Measured properties

- TiC (298 K): heat capacity (measured) 8 cal/(mol K)
- K2Mg(SO4)2(H2O)6 (292 to 323 K): heat capacity (measured) 106 cal/(mol K)
- FeTiO3 (ilmenite, 298 K): heat capacity (measured) 24 cal/(mol K)
- C (Fd-3m, diamond, 298 K): heat capacity (measured) 1.5 cal/(mol K)
- Cu2S (298 K): heat capacity (measured) 18 cal/(mol K)
- GeSe2 (298 K): heat capacity (measured) 17 cal/(mol K)
- MgSO4 (298 K): heat capacity (measured) 23 cal/(mol K)
- Al (mean over the temperature range, 290 to 373 K): heat capacity (measured) 5.9 cal/(mol K)